Measured properties

Q: What transition pressure has been measured for Na0.95Ba0.05Nb0.95Ti0.05O3 (ferroelectric, to paraelectric phase, approximate)?
A: 5 GPa.

Task: give the experimental result for Si (Cmce, Si-VI, to Si-VII (hcp)).
Answer: transition pressure 42 GPa

Q: What transition pressure has been measured for C (graphite, to diamond, under shock)?
A: 23 GPa.

Q: What transition pressure has been measured for CaSi2O5 (triclinic, to monoclinic A2/a titanite structure, first-order, approximate, 298 K)?
A: 0.2 GPa.

Task: give the experimental result for P (black phosphorus, orthorhombic, to rhombohedral structure, approximate).
Answer: transition pressure 5 GPa

Task: give the experimental result for GaSb (β-Sn, to pseudo-hexagonal structure).
Answer: transition pressure 26.4 GPa

Task: give the experimental result for ZnGa2Se4 (defect stannite, to defect NaCl-type; onset, phases coexist to 18.5 GPa).
Answer: transition pressure 15.5 GPa

Q: What transition pressure has been measured for CdS (P63mc, wurtzite, to NaCl structure)?
A: 2.3 GPa.

Q: What transition pressure has been measured for CdTe (to NaCl structure)?
A: 3.3 GPa.

Q: What transition pressure has been measured for Si (P63/mmc, hexagonal closest-packed (Si-VII), to cubic closest-packed (Si-X), 298 K)?
A: 79 GPa.

Task: give the experimental result for CdGa2Se4 (I-4, defect chalcopyrite, to disordered rock salt, on increasing pressure).
Answer: transition pressure 18 GPa

Task: give the experimental result for AgNO3 (between modifications I and II, 273 K).
Answer: transition pressure 0.9581 GPa

Q: What transition pressure has been measured for Sm (hP4, to hR24)?
A: 11 GPa.

Task: give the experimental result for PbS (Fm-3m, NaCl type, to CsCl type).
Answer: transition pressure 21.5 GPa

Task: give the experimental result for Zr (under shock, approximate).
Answer: transition pressure 23 GPa

Q: What transition pressure has been measured for HgTe (to NaCl type, coordination 6)?
A: 8.1 GPa.

Task: give the experimental result for Sr (Im-3m, bcc, to Sr-III, 298 K).
Answer: transition pressure 26 GPa

Q: What transition pressure has been measured for GaPO4 (powder, I' (high-pressure, from low-cristobalite), to high-pressure phase II, no pressure medium)?
A: 3.1 GPa.

Q: What transition pressure has been measured for Fe (Im-3m, bcc, to hcp, 298 K)?
A: 13 GPa.

Q: What transition pressure has been measured for NaClO3 (between phases II and IV, 373 K)?
A: 3.0891 GPa.

Task: give the experimental result for CdSe (hexagonal, to cubic high-pressure structure, approximate).
Answer: transition pressure 3 GPa

Task: give the experimental result for AgF (Fm-3m, NaCl type, to CsCl type).
Answer: transition pressure 2.7 GPa

Task: give the experimental result for Bi (I, to phase II).
Answer: transition pressure 2.5 GPa

Q: What transition pressure has been measured for TiO2 (P42/mnm, rutile, shock-induced, to dense high-pressure phase (fluorite-like suggested), along [110])?
A: 16.9 GPa.

Task: give the experimental result for Pr (oC4-U type, to oP4, 298 K).
Answer: transition pressure 147 GPa

Q: What transition pressure has been measured for Ce (Fm-3m, γ fcc, to α (fcc), isostructural, 298 K)?
A: 0.7 GPa.

Task: give the experimental result for KMnF3 (Pm-3m, cubic perovskite, to tetragonal I4/mcm, 298 K).
Answer: transition pressure 3.1 GPa

Task: give the experimental result for HgTe (F-43m, zincblende, to cinnabar structure).
Answer: transition pressure 1.6 GPa

Q: What transition pressure has been measured for BaH2 (P63/mmc, Ni2In type, to simple hexagonal AlB2 structure)?
A: 50 GPa.

Task: give the experimental result for Ti (oC4-Ti, to oP4-Ti, structure tentative, 298 K).
Answer: transition pressure 145 GPa

Task: give the experimental result for Te (R-3m, δ (β-Po type, hR1), to ε, W type (cI2)).
Answer: transition pressure 27 GPa

Task: give the experimental result for Mn2O3 (Ia-3, bixbyite, to ε-Mn2O3, R-3c, 1100 K).
Answer: transition pressure 13 GPa